| formula | electron mobility [cm²/(V s)], measured |
|---|---|
| InP (film, high-purity epitaxial layer, 77 K) | 44000 |
| Al65Cu20Ru15 (quasicrystal, low-temperature limit, single-band analysis, Hall) | 1.82 |
| SiC (P63mc, 4H, along c) | 1150 |
| C (Fd-3m, diamond, natural diamond, highest value, 298 K) | 2800 |
| Si (film, 2.5e+20 carriers per cm³, phosphorus-doped polycrystalline PECVD film, Hall) | 27.74 |
| Sn (α, purest material, drift, 300 K) | 1400 |
| ZnSnN2 (film, 5.5e+17 carriers per cm³, nanocrystalline, annealed at 300 C in Ar) | 0.998 |
| ZnS (highest value obtained, drift, 300 K) | 180 |
| GaAs (2e+15 carriers per cm³, n-type, vapour phase grown, 77 K) | 38000 |
| Ga2O3 (C2/m, 5e+17 carriers per cm³, β, undoped, floating-zone-grown, Hall, 298 K) | 88 |
| GaP0.2As0.8 (epitaxial, n-type, Se or Te doped, 300 K) | 900 |
| Si (intrinsic, purest form, drift, 300 K) | 1500 |
| Al0.22Ga0.78As (film, 8.8e+15 carriers per cm³, Si-doped, MBE-grown, Hall, 298 K) | 3520 |
| BiVO4 (n-type, approximate value) | 0.2 |
| Ge (Fd-3m, 1e+14 carriers per cm³, diamond, lattice mobility, injected minority carriers, drift, 300 K) | 3900 |
| SiC (P63mc, 6H) | 450 |
| ZnO (film, 1e+17 carriers per cm³, n-type, c-axis-oriented epitaxial film on sapphire, in the basal plane, Hall, 300 K) | 16.1 |
| GaSb (F-43m, 6e+16 carriers per cm³, zincblende, n-type, Te-doped, 77 K) | 1500 |
| GaSb (zincblende, drift, 300 K) | 3750 |
| CuInSe2 (maximum reported, approximate, 298 K) | 1000 |
| GaAs (film, 2.8e+17 carriers per cm³, n-type, LPE epitaxial film, Hall) | 2760 |
| Si (film, polycrystalline film, heavily phosphorus-doped) | 30 |
| InP (3e+17 carriers per cm³, n-type, Ge-doped, 297 K) | 2320 |
| Si (Hall, 500 K) | 400 |
| HgTe (highest reported, 300 K) | 35000 |
| Ga2O3 (β, n-type, floating zone, along [010]) | 78 |
| GaAs (film, 1e+14 carriers per cm³, n-type, Si-doped, MBE epilayer, Nd-Na about 1e14, Hall, 77 K) | 147000 |
| C (Fd-3m, film, 3.8e+16 carriers per cm³, diamond, n-type, P-doped 1e20 cm-3, epitaxial CVD film, Hall, 500 K) | 38 |
| Si (1e+15 carriers per cm³) | 1550 |
| FeS2 (Pa-3, pyrite, n-type, Hall) | 100 |
| Ga0.47In0.53As (n = 1.5e16 cm-3 at 300 K, Hall, 77 K) | 26500 |
| CoSb3 | 300 |